By experiment, one obtains for V3B4 (load 50 g) a microindentation hardness of 2350 kgf/mm². By experiment, one obtains for B4C (rhombohedral) a microindentation hardness of 2800 kgf/mm².